Values from experiment

Experiment gives Tb (P63/mmc, hcp) an elastic constant C13 of 21.8 GPa. Experiment gives SiO2 (P42/mnm, stishovite) an elastic constant C13 of 204 GPa. Experiments find that Zn (hexagonal, 450 K) has an elastic constant C13 of 51.1 GPa. Experiment gives Co (P63/mmc, hcp, 73 K) an elastic constant C13 of 101.9 GPa. Experiments find that TiO2 (P42/mnm, rutile) has an elastic constant C13 of 136.2 GPa. Experiment gives RbH2AsO4 (tetragonal) an elastic constant C13 of 2.3 GPa. Experiments find that Cd (P63/mmc, hcp, 298 K) has an elastic constant C13 of 38.3 GPa. Experiments find that Ti has an elastic constant C13 of 69.4 GPa. Experiment gives Co (298 K) an elastic constant C13 of 103 GPa. Experiment gives ZrSiO4 (zircon, 298 K) an elastic constant C13 of 154.2 GPa. Experiment gives Re (hexagonal, 298 K) an elastic constant C13 of 207.8 GPa. Experiments find that Mg0.94Fe0.06SiO3 (orthorhombic pyroxene, 298 K) has an elastic constant C13 of 49.8 GPa. Experiment gives La2CuO4 (298 K) an elastic constant C13 of 72.7 GPa. Experiments find that NbO2 (low-temperature phase (distorted rutile), low temperature) has an elastic constant C13 of 171 GPa. Experiment gives Co2SiO4 (700 K) an elastic constant C13 of 99.6 GPa. Experiment gives NiSO4(H2O)7 (orthorhombic, 298 K) an elastic constant C13 of 20.1 GPa. Experiment gives Be an elastic constant C13 of 14 GPa. Experiments find that Fe2SiO4 (fayalite, 300 K) has an elastic constant C13 of 98.5 GPa. Experiment gives NaMgF3 (orthorhombic perovskite, 298 K) an elastic constant C13 of 45.1 GPa. Experiment gives TiO2 (tetragonal, 298 K) an elastic constant C13 of 147 GPa. Experiments find that BaSO4 (barite, 298 K) has an elastic constant C13 of 34.1 GPa. Experiment gives Y (hexagonal, 298 K) an elastic constant C13 of 20 GPa. Experiments find that Al2O3 (trigonal, 300 K) has an elastic constant C13 of 112.2 GPa. Experiments find that ZnO (hexagonal, constant electric field) has an elastic constant C13 of 105.1 GPa. Experiment gives ZrSiO4 (I41/amd, zircon, nonmetamict) an elastic constant C13 of 149.5 GPa. Experiment gives Mg (P63/mmc, hcp, 300 K) an elastic constant C13 of 21.44 GPa. Experiment gives CdSe (P63mc, wurtzite, adiabatic, 298 K) an elastic constant C13 of 39.26 GPa. Experiment gives Zn (hcp) an elastic constant C13 of 50 GPa. Experiment gives CaMoO4 an elastic constant C13 of 48.43 GPa. Experiments find that CdSe (hexagonal, constant electric field) has an elastic constant C13 of 39.3 GPa. Experiment gives KH2PO4 an elastic constant C13 of 14.1 GPa. Experiments find that Mg2SiO4 (forsterite, 298 K) has an elastic constant C13 of 68.8 GPa.